Q: What hole mobility has been measured for CdTe (298 K)?
A: 110 cm²/(V s).

Q: What hole mobility has been measured for CdGeP2 (I-42d, 1e+15 carriers per cm³, chalcopyrite, p-type, Bi doped, 300 K)?
A: 25 cm²/(V s).

Q: What hole mobility has been measured for Al0.48In0.52As (300 K)?
A: 180 cm²/(V s).

Q: What hole mobility has been measured for Ge (Fd-3m, diamond, high purity, 300 K)?
A: 1900 cm²/(V s).

Task: give the experimental result for ZnSb (lightly doped, 300 K).
Answer: hole mobility 350 cm²/(V s)

Task: give the experimental result for ZnGeP2 (1e+13 carriers per cm³, p-type).
Answer: hole mobility 20 cm²/(V s)

Task: give the experimental result for C (film, 2.3e+14 carriers per cm³, diamond, B-doped, homoepitaxial CVD on (100) diamond, 298 K).
Answer: hole mobility 1800 cm²/(V s)

Q: What hole mobility has been measured for SiC (P63mc, 6H, maximum value, 300 K)?
A: 90 cm²/(V s).

Task: give the experimental result for BP (lightly doped, 300 K).
Answer: hole mobility 300 cm²/(V s)

Q: What hole mobility has been measured for Si (undoped bulk, approximate, 298 K)?
A: 460 cm²/(V s).

Task: give the experimental result for Bi2Te3 (2e+19 carriers per cm³, p-type, undoped, grown from melt with 59.77 mol% Te, 298 K).
Answer: hole mobility 213 cm²/(V s)

Q: What hole mobility has been measured for Se (amorphous, red amorphous)?
A: 0.13 cm²/(V s).

Task: give the experimental result for C (lightly doped, 300 K).
Answer: hole mobility 1600 cm²/(V s)

Task: give the experimental result for ZnO (film, 1.3e+17 carriers per cm³, p-type, Sb-doped, 0.2 um epitaxial layer on Si, 298 K).
Answer: hole mobility 28 cm²/(V s)

Q: What hole mobility has been measured for Si (low-doping limit, approximate, 298 K)?
A: 495 cm²/(V s).

Q: What hole mobility has been measured for GaN (film, 2.7e+18 carriers per cm³, p-type, Mg-doped, MBE grown at 650 C, Hall, 298 K)?
A: 13 cm²/(V s).